Measured properties

compound & method & formation enthalpy [kcal/mol] \\
\hline
CaSO4(H2O)0.5 (alpha, 298 K) & experiment & -377 \\
Cu2Te & experiment & -8.2 \\
CoO (Fm-3m, rock salt) & experiment & -60 \\
Mg7Si8O22(OH)2 (298 K) & experiment & -2890 \\
YSb (Fm-3m, NaCl type) & experiment & -50 \\
MnO (manganosite, 298 K) & experiment & -92 \\
AgCl & experiment & -31 \\
NiSO4(H2O)6 (retgersite (α, green, tetragonal)) & experiment & -641 \\
ErH3 (298 K) & experiment & -58 \\
BaBr2(H2O) (298 K) & experiment & -255 \\
Fe3C (298 K) & experiment & 5.8 \\
Li3Bi (298 K) & experiment & -56 \\
CuBr (298 K) & experiment & -25 \\
K2S2O8 & experiment & -454 \\
Hg2Cl2 (298 K) & experiment & -63 \\
Sr3P2 (298 K) & experiment & -152 \\